compound	melting point (experimental) [°C]
Ba3ThCl10 (incongruent)	650
CaGa2S4 (orthorhombic)	1150
CoSb3 (skutterudite, incongruent)	873
Li2SiO3	1190